{"formula": "Nb0.98Pd0.02 (300 K)", "source": "measured", "resistivity [μΩ cm]": 24}
{"formula": "Al (polycrystal, 80 K)", "source": "measured", "resistivity [μΩ cm]": 0.24}
{"formula": "Sm (residual resistivity subtracted, 150 K)", "source": "measured", "resistivity [μΩ cm]": 73}
{"formula": "Cu0.508Au0.492 (25 wt% Cu, 350 K)", "source": "measured", "resistivity [μΩ cm]": 15}
{"formula": "Sn (300 K)", "source": "measured", "resistivity [μΩ cm]": 13}
{"formula": "Bi2Sr2CaCu2O8 (Tc about 87 K, in the basal plane, 100 K)", "source": "measured", "resistivity [μΩ cm]": 54}
{"formula": "Al (fcc, conductivity, 293 K)", "source": "measured", "resistivity [μΩ cm]": 2.7}
{"formula": "Zn (P63/mmc, polycrystal, hcp, 400 K)", "source": "measured", "resistivity [μΩ cm]": 8}